Reported measurements

- Na2SrGeS4 (trigonal, calculated from X-ray cell): density (lab-measured) 2.998 g/cm³
- U (922 K): density (lab-measured) 18.33 g/cm³
- TiSi2 (orthorhombic, theoretical density): density (lab-measured) 4.15 g/cm³
- As (metallic, 298 K): density (lab-measured) 5.7 g/cm³
- Ti2AlC (211 MAX phase, theoretical density from lattice parameters): density (lab-measured) 4.11 g/cm³
- SnTe: density (lab-measured) 6.478 g/cm³
- AlN (P63mc, wurtzite): density (lab-measured) 3.244 g/cm³
- Mn (Fm-3m, γ, fcc): density (lab-measured) 7.1 g/cm³
- Mn1.11Al0.89: density (lab-measured) 5.195 g/cm³
- Cu6GeWSe8 (cubic, calculated from X-ray cell): density (lab-measured) 6.104 g/cm³
- Cu2(MoO4)(SeO3) (P21/c, calculated from unit cell): density (lab-measured) 4.607 g/cm³
- PbO (tetragonal, phase obtained by shock compression): density (lab-measured) 9.43 g/cm³
- CaWO4 (scheelite, specific gravity of mineral): density (lab-measured) 6.1 g/cm³
- Pb3(SeO3)Cl4(H2O) (orlandiite, triclinic, calculated from X-ray cell): density (lab-measured) 5.699 g/cm³
- Te (293 K): density (lab-measured) 6.237 g/cm³
- ZnTm2S4 (Pnma, olivine type): density (lab-measured) 5.43 g/cm³
- VN (Fm-3m, B1): density (lab-measured) 6.04 g/cm³
- Cd (hcp, 293 K): density (lab-measured) 8.64 g/cm³
- NH4Sm(SO4)2(H2O)4 (P21/c, monoclinic): density (lab-measured) 2.65 g/cm³
- CuGaSiSe4 (tetragonal, calculated from X-ray cell): density (lab-measured) 4.71 g/cm³
- MnO (Fm-3m, manganosite, from cell volume): density (lab-measured) 5.365 g/cm³
- Mg (polycrystal, hard drawn): density (lab-measured) 1.74 g/cm³
- KAlSi3O8 (sanidine): density (lab-measured) 2.56 g/cm³
- GaAs (F-43m, zincblende, 300 K): density (lab-measured) 5.31 g/cm³